In the laboratory, AlPO4 shows a piezoelectric coefficient e11 of -0.22 C/m².